Reported measurements

composition	ordered moment (experimental) [μB]
MnBr2 (CdI2 type, for Mn)	5
TlMnF3 (Pm-3m, cubic perovskite, for Mn, 4.2 K)	4.9
RbVCl3 (extrapolated to 0 K, for V)	2.3
URu2Si2 (for U, 3 K)	0.03
Ho(Co0.6Ni0.4)2B2C (spiral magnetic structure, for Ho)	7.4
K2ReCl6 (Fm-3m, for Re, 4.2 K)	2.6
PrBa2Cu3O7 (for Pr, along c, 0 K)	0.74
YBa2Cu3O6.37 (3D-ordered moment at low temperature, Cu(2) site, reduced by hole-induced disorder, for Cu)	0.3
La0.6Sr0.4FeO2.920 (powder, quenched from 1100 C, for Fe, 10 K)	3.1
Pd3Fe (atomically ordered, for Pd)	0.45
MnGeO3 (Pbca, orthorhombic, Mn II site, for Mn, 1.1 K)	4.3
Y2Fe12.13Si1.87B (P42/mnm, 16k1 site, for Fe, 8 K)	1.3
UPt3 (hexagonal, approximate, small-moment state, for U)	0.02
Nd2Fe11.96Si2.04B (P42/mnm, 8j2 site, for Fe, 8 K)	3.1
SmRu4P12 (filled skutterudite, ordered dipolar moment below the 16.5 K metal-insulator transition, for Sm)	0.35
UP0.70Se0.30 (for U, 4.2 K)	1.5
YCoFe3B (6i site, for Co, 300 K)	0.6
UAsTe (I4/mmm, UGeTe type, for U)	1.6
CePt3Si (P4mm, collinear, Q = (0,0,1/2), for Ce)	0.16
ErFe2Ni (powder, Er 6c site, 83 deg from c, for Er, 300 K)	2.1
HoBa2Cu3O7 (short-range 2-D order, not saturated, for Ho, 1.6 K)	1
Mn2Sb (P4/nmm, Cu2Sb type, M(I) site, for Mn)	2.1
DyBa2Cu4O8 (powder, saturation, for Dy, along c)	5.9
CaFe2As2 (orthorhombic, antiferromagnetic low-temperature phase, for Fe)	0.8
Mn (γ, for Mn)	2.2
KNiF3 (perovskite, for Ni)	1.9
YBa2Cu3O6 (Cu(2) site, approximate, for Cu)	0.5
Fe (spin moment, 3d plus 4s, for Fe)	2.2
Rb2CrCl4 (I4/mmm, K2NiF4 type, combined powder and single-crystal result, for Cr, in the basal plane, 4.2 K)	3.7
CrAs (Pnma, MnP type, for Cr)	1.7
YFe11Ti (I4/mmm, ThMn12 type, 8f site, for Fe)	1.8
NpCo2Si2 (I4/mmm, ThCr2Si2 type, for Np)	1.5